Reported measurements

Experiments find that ZnO (zincite, Zn 2p3/2, for Zn) has a core-level binding energy of 1021.8 eV.
Experiments find that Ba0.9La0.1MnO3 (powder, 2H hexagonal perovskite, Mn 2p3/2, surface Mn(III) component; minor secondary phases present, for Mn) has a core-level binding energy of 641.4 eV.
Experiment gives SiO2 (amorphous, Si 2p, as-received surface, for Si) a core-level binding energy of 103.8 eV.
Experiment gives YbF3 (4f, ionization energy from vacuum level, lower-energy peak, for Yb) a core-level binding energy of 16.7 eV.